Another example is ZnGa₂Se₄, with a bandgap of 2.2 eV. CoGa₂O₄ is a wide-gap material. Its bandgap is around 3.55 eV. For Ga₄B₂O₉, the bandgap is approximately 4.46 eV. The bandgap of CaGaSi is 0 eV, as it is metallic.